Reported measurements

## Ag8S2SiO4 (I41/amd)
Experimental results
unit cell: a = 7.005 Å, c = 17.75 Å

## Pb3NiTa2O9 (perovskite, 298 K)
Experimental results
unit cell: a = 4.01 Å

## FeCr2O4 (Fd-3m, powder, spinel, crystallite size 80 nm)
Experimental results
unit cell: a = 8.378 Å

## Hg2Mg (I4/mmm, C11, CaC2 type)
Experimental results
unit cell: a = 3.83 Å, c = 8.78 Å

## ZnO (Fm-3m, powder, rocksalt, quenched to 1 bar, 298 K)
Experimental results
unit cell: a = 4.275 Å

## CsSeH (CsCl type)
Experimental results
unit cell: a = 4.437 Å

## ZnIn2S4 (P3m1, polytype I, 300 K)
Experimental results
unit cell: a = 3.85 Å, c = 12.34 Å

## AuAgTe4 (sylvanite)
Experimental results
unit cell: a = 8.95 Å, b = 4.478 Å, c = 14.62 Å

## Sc2Ir3.9Ni2.1B (Fm-3m, 298 K)
Experimental results
unit cell: a = 7.894 Å

## Gd2Pb3Sn3S12 (orthorhombic)
Experimental results
unit cell: a = 3.915 Å, b = 20.206 Å, c = 11.556 Å

## NpAs (Fm-3m, NaCl type)
Experimental results
unit cell: a = 5.839 Å

## BiOCl (P4/nmm, bismoclite)
Experimental results
unit cell: a = 3.887 Å, c = 7.354 Å

## AgTlI2 (I4/mcm, powder, tetragonal)
Experimental results
unit cell: a = 8.34 Å, c = 7.66 Å

## Cs3FeCl5 (tetragonal, Cs3CoCl5 type)
Experimental results
unit cell: a = 9.224 Å, c = 14.741 Å

## VS (hP4)
Experimental results
unit cell: a = 3.35 Å

## CuIn3Se5 (F-43m, cubic)
Experimental results
unit cell: a = 5.798 Å

## Al2SiO4F2 (topaz, 298 K)
Experimental results
unit cell: a = 8.394 Å, b = 8.792 Å, c = 4.649 Å

## Bi0.3Pb0.7Mn0.3Ti0.7O3 (cubic perovskite, at the tetragonal-cubic transition, 700 K)
Experimental results
unit cell: a = 3.939 Å

## BaBi4Ti4O15 (Bi4Ti3O12-related layered perovskite, pseudo-tetragonal subcell)
Experimental results
unit cell: a = 3.84 Å, c = 41.6 Å

## PuC2 (fcc KCN type, high-temperature phase)
Experimental results
unit cell: a = 5.7 Å

## BaPuO3 (perovskite)
Experimental results
unit cell: a = 4.39 Å

## SnBr4 (monoclinic)
Experimental results
unit cell: a = 10.371 Å, b = 7.006 Å, c = 10.47 Å

## NpBi (Fm-3m, NaCl type (B1))
Experimental results
unit cell: a = 6.373 Å

## LiScSiO4 (Pbnm setting)
Experimental results
unit cell: a = 4.821 Å, b = 10.444 Å, c = 5.973 Å

## Ga2Te3 (F-43m, sphalerite)
Experimental results
unit cell: a = 5.886 Å

## Cs2LiSmCl6 (Fm-3m, elpasolite (cubic K2NaAlF6 type))
Experimental results
unit cell: a = 10.577 Å

## Cu2CoSnSe4 (tetragonal)
Experimental results
unit cell: a = 5.668 Å

## PrIr1.4Sn4.6 (cubic, approximate composition)
Experimental results
unit cell: a = 9.704 Å

## In2MgO4 (cubic)
Experimental results
unit cell: a = 8.828 Å

## CaAl2Si3O10(H2O)3 (scolecite)
Experimental results
unit cell: a = 18.509 Å, b = 18.975 Å, c = 6.527 Å

## Ho3FeB7 (Y3FeB7 type, 298 K)
Experimental results
unit cell: a = 3.369 Å

## Rh0.481Mo0.519 (P63/mmc, hcp, annealed at 1700 C)
Experimental results
unit cell: a = 2.756 Å, c = 4.421 Å